Reported measurements

CdS (film, chemical bath deposited in magnetic field, grain size halved) was studied experimentally, and its optical gap equals 2.51 eV. As measured, CdTe (film, cubic, direct, on (Cd-Zn)S/FTO, annealed after CdCl2 treatment, Tauc plot) is found to have an optical gap of 1.49 eV. As measured, TiO2 (powder, crystallite size 41.7 nm, diffuse reflectance) is found to have an optical gap of 3.16 eV. Ag2SO3 (powder, UV-vis diffuse reflectance) was studied experimentally, and its optical gap equals 3.31 eV.